Laboratory data

- Na (enthalpy of atomization at room temperature, 298 K): cohesive energy (experimental) 107 kJ/mol